Experiment gives Si (diamond, approximate, crystalline part of partially crystalline layers) a zone-centre LO phonon of 520 cm⁻¹.
Experiment gives NaBr a zone-centre LO phonon of 201 cm⁻¹.
Experiments find that ZnS0.816Se0.184 (lower-frequency of two LO modes) has a zone-centre LO phonon of 226 cm⁻¹.
Experiments find that CoO has a zone-centre LO phonon of 546 cm⁻¹.
Experiments find that CeO2 (F1u mode) has a zone-centre LO phonon of 597 cm⁻¹.
Experiments find that NpO2 (1LO Raman band) has a zone-centre LO phonon of 568 cm⁻¹.
Experiment gives ZnS (F-43m, sphalerite) a zone-centre LO phonon of 355 cm⁻¹.
Experiment gives GaN (P63mc, film, wurtzite, E1, Mg-doped, on sapphire) a zone-centre LO phonon of 744 cm⁻¹.